Experimental results

Fe (Fm-3m, γ (austenite), 1.1 wt% C, for C, 1173 to 1523 K) | measured | diffusion prefactor D0 0.486 cm²/s
Hf (P63/mmc, α, hcp, for Hf, in the basal plane) | measured | diffusion prefactor D0 0.28 cm²/s